Experimental results

| formula | melting point [°C], measured |
|---|---|
| Rb2UCl6 (α) | 674 |
| Ga2Sr (congruent) | 1045 |
| Na2ZnCl4 (incongruent) | 410 |
| Ta2C | 3500 |
| Eu2Ga3 (incongruent) | 790 |
| TeF6 (under 0.1088 MPa) | -37.7 |
| W(OTeF5)6 | 93 |
| K | 63 |
| Pb3SO6 (congruent) | 932 |
| SO3 (β, metastable form) | 32.5 |
| CaGa2S4 (Fddd, orthorhombic) | 1150 |
| CoF2 (tetragonal) | 1127 |
| Ca5Al6O14 | 1458 |
| SnBr4 | 29.45 |
| NpF6 (orthorhombic) | 55.1 |
| CaBr2 (orthorhombic, with slight decomposition) | 730 |